- Ca5(PO4)3F (apatite): birefringence (lab-measured) 0.004
- Na8Ca3Si5O17: birefringence (lab-measured) 0.002
- As2S3 (at 589 nm, orpiment): birefringence (lab-measured) 0.62
- Ca2FeAl2(OH)(BO3)(Si4O12) (at 589 nm, axinite): birefringence (lab-measured) 0.01
- NaNO3 (at 589 nm, nitratite): birefringence (lab-measured) 0.248
- Mg(OH)2 (P-3m1, at 589 nm, brucite): birefringence (lab-measured) 0.021
- LiAlSi2O6 (at 589 nm, spodumene): birefringence (lab-measured) 0.016
- Na2AlSi3O8(OH) (at 589 nm, ussingite): birefringence (lab-measured) 0.039